Values from experiment

According to lab measurements, Pb0.4Tl0.6 has a superconducting temperature of 4.7 K. In the laboratory, PrFeAsO0.70 (P4/nmm, polycrystal, nominal oxygen content, actual deficiency likely smaller) shows a superconducting temperature of 43 K. In the laboratory, Ba0.6K0.4BiO3 (cubic perovskite-type) shows a superconducting temperature of 30.5 K. In the laboratory, PbTl2 shows a superconducting temperature of 3.75 K. In the laboratory, LiC2 shows a superconducting temperature of 1.9 K. In the laboratory, Be (hcp) shows a superconducting temperature of 0.026 K. According to lab measurements, CMo0.8Ta0.2 (Fm-3m, B1) has a superconducting temperature of 8.7 K. In the laboratory, La1.78Sr0.22CuO4 shows a superconducting temperature of 27.5 K.